Measured properties

[measured] Fe80Si9B11 (amorphous, melt-spun ribbon, field-annealed): saturation magnetostriction = 27 10⁻⁶
[measured] Gd3Fe5O12 (along [111], 298 K): saturation magnetostriction = -3 10⁻⁶
[measured] MnFe2O4 (spinel, along [111]): saturation magnetostriction = -1 10⁻⁶
[measured] Fe0.773Al0.227: saturation magnetostriction = 40 10⁻⁶
[measured] Dy (strain along a, field along a, along a, 20 K): saturation magnetostriction = 4500 10⁻⁶
[measured] Co90Fe10 (film, 20 Å thick): saturation magnetostriction = 2 10⁻⁶
[measured] Y3Fe5O12 (garnet, along [100], 300 K): saturation magnetostriction = -1.4 10⁻⁶
[measured] Fe75Si5P13C7 (amorphous, melt-quenched ribbon, 298 K): saturation magnetostriction = 27 10⁻⁶
[measured] Fe0.808Ni0.192 (polycrystal, at 1050 Oe): saturation magnetostriction = 30 10⁻⁶
[measured] Fe (along [001]): saturation magnetostriction = 20 10⁻⁶
[measured] BaFe12O19 (polycrystal, approximate value, 298 K): saturation magnetostriction = -5 10⁻⁶